| composition | shear modulus [GPa], lab-measured |
|---|---|
| ZnS (sphalerite, isotropic polycrystal average) | 32.3 |